Laboratory data

CsHSO4 (powder, II) | measured | monoclinic angle β 111.04 °
Mn3(PO4)2(OH)2(H2O)4 (bermanite) | measured | monoclinic angle β 110.29 °
(NH4)2Ni(BeF4)2(H2O)6 (H4_4 ((NH4)2Mg(SO4)2(H2O)6 type)) | measured | monoclinic angle β 106.7 °
Ca2B2O5 (P2_1/a setting) | measured | monoclinic angle β 92.91 °